- Hg3ClO (poyarkovite): monoclinic angle β (lab-measured) 112.4 °
- K1.40Sn2.20Bi7.40Se14 (monoclinic): monoclinic angle β (lab-measured) 109.52 °
- Pb5SbAsS8 (geocronite): monoclinic angle β (lab-measured) 118 °
- FeO(OH) (akaganeite (beta)): monoclinic angle β (lab-measured) 90.63 °
- Ag1.68Sn1.25Se3.8 (monoclinic): monoclinic angle β (lab-measured) 111.98 °
- LiBaAlF6 (LiBaCrF6 type): monoclinic angle β (lab-measured) 90.22 °
- Na2Fe6Al(PO4)6 (ferrobobfergusonite): monoclinic angle β (lab-measured) 97.333 °
- Cs4Ge4Se10 (monoclinic): monoclinic angle β (lab-measured) 107.1 °
- (NH4)2Pr(NO3)5(H2O)4 (C2/c setting): monoclinic angle β (lab-measured) 101.78 °
- Al(B2P2O7(OH)5)(H2O) (monoclinic): monoclinic angle β (lab-measured) 99.03 °
- Pb3CuCl2O2(OH)2 (chloroxiphite): monoclinic angle β (lab-measured) 97 °
- (NH4)Mo3O9: monoclinic angle β (lab-measured) 93.56 °